CeSn3 (cubic) by measurement -> unit cell a = 4.72 Å
CeO2 (Fm-3m, fluorite, regression of lattice parameter data, value at 0 C, 273 K) by measurement -> unit cell a = 5.41 Å
KAu(CN)2 (R-3) by measurement -> unit cell a = 7.3 Å, c = 26.36 Å
Ag3Al (β, cP20) by measurement -> unit cell a = 6.93 Å
UAl8Cu4 (I4/mmm, CeMn4Al8 type) by measurement -> unit cell a = 8.76 Å, c = 5.1 Å
SmNa3(P3O9)2(H2O)9 (R-3c) by measurement -> unit cell a = 31.07 Å, c = 13.12 Å
TiN (Fm-3m, NaCl type (B1)) by measurement -> unit cell a = 4.22 Å
Ni3Si2O5(OH)4 (nepouite, natural sample) by measurement -> unit cell a = 5.31 Å, b = 9.19 Å, c = 14.5 Å